{"formula": "NH3(OH)Br (monoclinic)", "source": "lab-measured", "unit cell": "a = 7.29 Å, b = 6.13 Å, c = 8.04 Å"}
{"formula": "Cu2(OH)3Cl (atacamite)", "source": "lab-measured", "unit cell": "a = 6.03 Å, b = 6.87 Å, c = 9.12 Å"}
{"formula": "Si (diamond cubic, 300 K)", "source": "lab-measured", "unit cell": "a = 5.43 Å"}
{"formula": "YRh2Si2 (polycrystal, tetragonal cell)", "source": "lab-measured", "unit cell": "a = 4.03 Å, c = 9.92 Å"}
{"formula": "Fe (Fm-3m, fcc, phase stable above 912 C)", "source": "lab-measured", "unit cell": "a = 3.65 Å"}
{"formula": "NdMo6S8 (R-3, rhombohedral, hexagonal axes)", "source": "lab-measured", "unit cell": "a = 9.1 Å, c = 11.42 Å"}
{"formula": "MnTe (P63/mmc, B8_1)", "source": "lab-measured", "unit cell": "a = 4.15 Å, c = 6.76 Å"}
{"formula": "Nd0.39Y0.61Al3(BO3)4", "source": "lab-measured", "unit cell": "a = 9.31 Å, c = 7.26 Å"}
{"formula": "CaO (Fm-3m, NaCl type)", "source": "lab-measured", "unit cell": "a = 4.8 Å"}
{"formula": "NdZnAl11O19 (P63/mmc, powder, magnetoplumbite)", "source": "lab-measured", "unit cell": "a = 5.58 Å, c = 21.88 Å"}
{"formula": "Se2.9S5.1 (γ-sulphur type)", "source": "lab-measured", "unit cell": "a = 8.58 Å, b = 13.39 Å, c = 9.37 Å"}
{"formula": "K3H(TiO)4(GeO4)3(H2O)4 (powder, tetragonal pharmacosiderite type)", "source": "lab-measured", "unit cell": "a = 11.21 Å, c = 7.97 Å"}
{"formula": "Se (hexagonal)", "source": "lab-measured", "unit cell": "a = 4.35 Å, c = 4.95 Å"}
{"formula": "EuB5.79C0.21", "source": "lab-measured", "unit cell": "a = 4.17 Å"}
{"formula": "YbFeB4 (YCrB4 type, 298 K)", "source": "lab-measured", "unit cell": "c = 3.35 Å"}
{"formula": "Sr12Al14O33 (12CaO·7Al2O3 type, 298 K)", "source": "lab-measured", "unit cell": "a = 12.32 Å"}